formula	melting point (experimental) [K]
ZrO2 (I)	2990